Laboratory data

formula	refractive index (measured)
Na6(SO4)2CO3 (at 589 nm, middle principal value)	1.49
YB(OH)4CO3 (Pbca, at 589 nm, moydite-(Y), middle principal value)	1.681
GaAs (at 1240 nm)	3.4232
P (red)	2.6
KAuCl3Br (at 589 nm, middle principal value)	1.934
Pb (film, at 1500 nm, 293 K)	1.67
Ca(NO3)2(H2O)4 (monoclinic)	1.498
CaWO4 (at 589 nm, scheelite, greatest principal value)	1.93